## Pa2O5 (orthorhombic)
Lab-measured results
unit cell: a = 6.92 Å, b = 4.02 Å, c = 4.18 Å

## Ba4Ga5As8 (monoclinic, 200 K)
Lab-measured results
unit cell: a = 20.196 Å, b = 6.889 Å, c = 13.346 Å

## Cu6.743In2.725Sb (orthorhombic)
Lab-measured results
unit cell: a = 5.177 Å, b = 7.409 Å, c = 8.566 Å

## WN (film, cubic, stoichiometric film grown by MOCVD)
Lab-measured results
unit cell: a = 4.154 Å

## Li0.5TiO2 (orthorhombic lithiated anatase)
Lab-measured results
unit cell: a = 3.81 Å, b = 4.07 Å, c = 9.04 Å

## Pr21(Fe4B4)19 (P42/n)
Lab-measured results
unit cell: a = 7.158 Å

## CuFeO2 (delafossite)
Lab-measured results
unit cell: a = 3.04 Å, c = 17.15 Å

## Co3SnC0.7 (cubic, fcc metal sublattice with interstitial C)
Lab-measured results
unit cell: a = 3.78 Å

## Ca2Ba(CO3)2F2 (podlesnoite)
Lab-measured results
unit cell: a = 12.501 Å, b = 5.846 Å, c = 9.443 Å

## BaBi3Ti2NbO12
Lab-measured results
unit cell: c = 33.7 Å

## BAsO4 (quartz type)
Lab-measured results
unit cell: a = 4.562 Å, c = 10.33 Å

## Hg0.5Bi0.5Sr2Ca0.65Pr0.35Cu2O6 (1212)
Lab-measured results
unit cell: a = 3.805 Å, c = 12.054 Å

## KOH (rock-salt type (radical centres), high-temperature phase, above 248 C)
Lab-measured results
unit cell: a = 5.78 Å

## TaS3 (orthorhombic)
Lab-measured results
unit cell: a = 36.804 Å, b = 15.173 Å, c = 3.34 Å

## Ba3SiS5 (orthorhombic)
Lab-measured results
unit cell: a = 12.121 Å, b = 9.527 Å, c = 8.553 Å

## IrSn1.5Se1.5 (skutterudite)
Lab-measured results
unit cell: a = 8.967 Å

## GaP (F-43m, zincblende, 300 K)
Lab-measured results
unit cell: a = 5.451 Å

## TbCo0.7Cu0.3 (I41/amd, MoB type)
Lab-measured results
unit cell: a = 3.885 Å, c = 20.44 Å

## Cd (hexagonal)
Lab-measured results
unit cell: a = 2.96 Å, c = 5.63 Å

## La0.667TiO2.970 (orthorhombic A-site-deficient perovskite)
Lab-measured results
unit cell: a = 3.879 Å, b = 3.867 Å, c = 7.787 Å

## ZnAlTe2 (I-42d, chalcopyrite type)
Lab-measured results
unit cell: a = 5.985 Å, c = 11.79 Å

## Ni2B (I4/mcm, powder, CuAl2 type)
Lab-measured results
unit cell: a = 4.989 Å, c = 4.246 Å

## UO2 (stoichiometric, O/M 2.00, before reaction)
Lab-measured results
unit cell: a = 5.47 Å

## Ni3Sn4 (Ni3Sn4 type)
Lab-measured results
unit cell: b = 4.082 Å

## Y (P63/mmc, α, hcp)
Lab-measured results
unit cell: a = 3.647 Å, c = 5.731 Å

## Ir3Si2 (B8)
Lab-measured results
unit cell: a = 3.96 Å, c = 5.12 Å

## Zn3GaInS6 (hexagonal)
Lab-measured results
unit cell: a = 15.4 Å, c = 12.4 Å

## NO2NH2
Lab-measured results
unit cell: a = 7.86 Å, b = 4.79 Å, c = 6.65 Å

## Al6Si2O13 (mullite)
Lab-measured results
unit cell: a = 7.49 Å, b = 7.63 Å, c = 2.87 Å

## Te (film, hexagonal, 60 nm film, 10000 Hz vibration during deposition)
Lab-measured results
unit cell: a = 4.459 Å, c = 5.922 Å

## Hg (R-3m, A10, 177 K)
Lab-measured results
unit cell: a = 3.48 Å, c = 6.74 Å

## CeP (Fm-3m, rock-salt)
Lab-measured results
unit cell: a = 5.9 Å